## Ti3O5 (monoclinic, 298 K)
Measured results
standard entropy: 129 J/(mol K)

## SnS2 (298 K)
Measured results
standard entropy: 87 J/(mol K)

## AlOOH (diaspore, 298.15 K)
Measured results
standard entropy: 35.308 J/(mol K)

## CoSO4(H2O)7 (monoclinic)
Measured results
standard entropy: 406 J/(mol K)